Table 5. Band gap of some solids
Material	E_g (eV)
Cu3YSe3	0.88
cobalt diselenide	0